According to lab measurements, RbCu3Cl4 (for Cu, 298 K) has an activation energy of ionic conduction of 4.4 kcal/mol.
In the laboratory, NaAl11O17 (beta-alumina, for Na) shows an activation energy of ionic conduction of 3.8 kcal/mol.
In the laboratory, Hf0.92Y0.16O2.08 (ceramic, 8 mol% Y2O3, for O, 1173 to 1873 K) shows an activation energy of ionic conduction of 26 kcal/mol.
In the laboratory, Na3AlF6 (cryolite, monoclinic, below 560 C; mobile ion not identified) shows an activation energy of ionic conduction of 16 kcal/mol.